Reported measurements

By experiment, one obtains for MgO (single crystal or low-porosity sintered, 1273 K) a thermal conductivity of 7.11 W/(m K). By experiment, one obtains for In (273 to 373 K) a thermal conductivity of 81.9 W/(m K). By experiment, one obtains for Cu (pure, 273 K) a thermal conductivity of 389 W/(m K). By experiment, one obtains for SiO2 (amorphous, vitreous silica, 150 K) a thermal conductivity of 0.8 W/(m K). Measurements on Mo (99.84% pure, 1273 K) yield a thermal conductivity of 98.7 W/(m K). By experiment, one obtains for Mg2SiO4 (forsterite, 295 K) a thermal conductivity of 5.13 W/(m K). Measurements on HfB2 (ceramic, hot pressed, 95% dense, 298 K) yield a thermal conductivity of 72 W/(m K). By experiment, one obtains for Bi0.48Sb1.52Te2.91Se0.09 (polycrystal, lattice part, p-type, 0.1 wt% Pb, sintered, along pressing direction, 298 K) a thermal conductivity of 0.915 W/(m K). Measurements on Mg2.16(Si0.3Ge0.05Sn0.65)0.98Sb0.02 (lattice part, nominal composition with excess Mg, 298 K) yield a thermal conductivity of 2.06 W/(m K). Measurements on Sn (solid at its melting point) yield a thermal conductivity of 56 W/(m K). By experiment, one obtains for P (film, phosphorene (black phosphorus), suspended films thicker than 15 nm, approximate, along zigzag) a thermal conductivity of 40 W/(m K). Measurements on BN (ceramic, parallel to hot-pressing direction, 1273 K) yield a thermal conductivity of 12.1 W/(m K).